Experimental results

TlI (I) | lab-measured | heat of fusion 15 kJ/mol
Sn | lab-measured | heat of fusion 7.1 kJ/mol
(PNCl2)3 (Pnma) | lab-measured | heat of fusion 21 kJ/mol
PbO | lab-measured | heat of fusion 26 kJ/mol
Th | lab-measured | heat of fusion 14 kJ/mol
CdSb (orthorhombic) | lab-measured | heat of fusion 32 kJ/mol
AgBr | lab-measured | heat of fusion 8.8 kJ/mol
Ca | lab-measured | heat of fusion 8.5 kJ/mol
TlCl (cubic) | lab-measured | heat of fusion 16 kJ/mol
B2O3 | lab-measured | heat of fusion 25 kJ/mol
KCl | lab-measured | heat of fusion 26 kJ/mol
MgBr2 | lab-measured | heat of fusion 39 kJ/mol
Ni3S2 | lab-measured | heat of fusion 20 kJ/mol
Ce | lab-measured | heat of fusion 5.5 kJ/mol
I2 | lab-measured | heat of fusion 15 kJ/mol
Au | lab-measured | heat of fusion 13 kJ/mol